composition, source, bond length [Å]
"ZrF3 (Pm-3m, ReO3 type, for Zr-F)", experimental, 1.98
"TlBr (Pm-3m, CsCl type, for Tl-Br)", experimental, 3.43
"Mg2SiO4 (Pnma, forsterite, Mg(2)-O(2), one bond, for Mg-O)", experimental, 2.06
"Pr (Im-3m, β, for Pr-Pr, 1094 K)", experimental, 3.577
"K2MnF3SO4 (Pbcn, terminal F(2), short bonds of distorted octahedron, for Mn-F)", experimental, 1.82
"Mn0.97V0.03CoSi (Pnma, TiNiSi type, shortest Mn-Mn distance, for Mn-Mn, 298 K)", experimental, 3.065
"Li6Si2O7 (mean over SiO4 tetrahedra, for Si-O)", experimental, 1.639
"TiO2 (P42/mnm, rutile, for Ti-O)", experimental, 1.94
"LiEu3O4 (Pnma, shortest distance at Eu2+ site Eu(3), for Eu-O)", experimental, 2.62
"SnCl4(SeOCl2)2 (one of two inequivalent bonds, for Se-Cl)", experimental, 2.141
"(NH4)3ZrF7 (cubic, average, dynamically disordered anion, apparently too short, for Zr-F)", experimental, 2.02
"GeO2 (P42/mnm, rutile, four equatorial bonds, for Ge-O)", experimental, 1.872